Laboratory data

[experimental] GaAs (for Mg, 1013 to 1297 K): activation energy of diffusion = 2.6 eV
[experimental] Si (for B): activation energy of diffusion = 3.5 eV
[experimental] Si (interstitial diffusion, for Zn): activation energy of diffusion = 1.4 eV
[experimental] Ni (dilute solute, for Mn): activation energy of diffusion = 2.9054 eV
[experimental] WC (for C, 2273 to 2673 K): activation energy of diffusion = 3.8 eV
[experimental] Ge (for Li): activation energy of diffusion = 0.5 eV
[experimental] SiC (for Ga): activation energy of diffusion = 5.5 eV
[experimental] Au (for Au): activation energy of diffusion = 1.83 eV
[experimental] Na (bcc, for Na): activation energy of diffusion = 0.45316 eV
[experimental] Si (neutral-vacancy term, intrinsic, for Sb): activation energy of diffusion = 3.65 eV
[experimental] Si (intrinsic diffusion conditions, for In): activation energy of diffusion = 3.9 eV
[experimental] GaP (for Zn): activation energy of diffusion = 2.1 eV